As measured, K2Pt(CN)4Br0.3(H2O)3 (zero sound, protonated, tetragonal, 290 K) is found to have an elastic constant C33 of 33 GPa.

Mg was studied experimentally, and its elastic constant C33 equals 59.4 GPa.

Be (P63/mmc, hcp α, 99.1% pure, 298 K) was studied experimentally, and its elastic constant C33 equals 354.2 GPa.

Sb (298 K) was studied experimentally, and its elastic constant C33 equals 42.73 GPa.

As measured, KAl3Si3O10(OH)2 (muscovite) is found to have an elastic constant C33 of 55 GPa.

As measured, U (α, 293 K) is found to have an elastic constant C33 of 267 GPa.

NbO2 (low-temperature phase (distorted rutile), at low temperature) was studied experimentally, and its elastic constant C33 equals 388 GPa.

As measured, Cd (hexagonal, 298 K) is found to have an elastic constant C33 of 51.4 GPa.

As measured, Mg2SiO4 (forsterite) is found to have an elastic constant C33 of 234 GPa.

As measured, (NH4)2BeF4 (230 K) is found to have an elastic constant C33 of 33.46 GPa.

As measured, ZnO is found to have an elastic constant C33 of 211 GPa.

GaN (hexagonal) was studied experimentally, and its elastic constant C33 equals 398 GPa.